Laboratory data

When Al (Fm-3m, fcc, for Al, 723 to 923 K) is measured, the diffusion prefactor D0 is 1.71 cm²/s.
When MgO (paired with activation energy 344 kJ/mol, for O) is measured, the diffusion prefactor D0 is 4.3e-05 cm²/s.
Researchers measured PbS (p-type, 1e18 cm-3 excess S, for S, 773 to 1023 K) and found that its diffusion prefactor D0 is 4.56e-05 cm²/s.
Researchers measured CdTe (effective, at Cd pressure P(Cd, c.s.), for Sn, 1020 to 1190 K) and found that its diffusion prefactor D0 is 0.083 cm²/s.
When Ag0.564Mg0.436 (Pm-3m, B2, for Ag, 773 to 973 K) is measured, the diffusion prefactor D0 is 0.15 cm²/s.
Researchers measured Fe (γ, for N) and found that its diffusion prefactor D0 is 0.033 cm²/s.
Researchers measured Mo0.16Ni0.84 (polycrystal, for Ni, 1273 to 1623 K) and found that its diffusion prefactor D0 is 0.63 cm²/s.
When InSb (for Se, 470 to 720 K) is measured, the diffusion prefactor D0 is 0.016 cm²/s.
When Si (for Na, 1073 to 1373 K) is measured, the diffusion prefactor D0 is 0.0016 cm²/s.
When Cu (infinite dilution, for Co) is measured, the diffusion prefactor D0 is 1.93 cm²/s.
When Ni (polycrystal, chemical diffusion, 0 at.% Sn limit, for Sn, 1223 to 1473 K) is measured, the diffusion prefactor D0 is 2.5 cm²/s.
When Ti (Im-3m, β, for Fe, 1173 to 1523 K) is measured, the diffusion prefactor D0 is 0.0078 cm²/s.
When InAs (for Te) is measured, the diffusion prefactor D0 is 3.43e-05 cm²/s.
Researchers measured Fe0.9844Si0.0156 (14C tracer, for C, 773 to 1073 K) and found that its diffusion prefactor D0 is 0.4 cm²/s.
Researchers measured Ge (for O, 473 K) and found that its diffusion prefactor D0 is 0.4 cm²/s.
When Pd (Einstein coefficient in beta hydride phase, extrapolated to zero hydrogen content and pressure, for D, 208 to 338 K) is measured, the diffusion prefactor D0 is 0.0105 cm²/s.